According to lab measurements, Mg (300 K) has a thermal conductivity of 156 W/(m K).